Reported measurements

Experiment gives HgBa2CaCu2O6 (zero-resistance temperature, oxygen content nominal) a superconducting temperature of 120 K.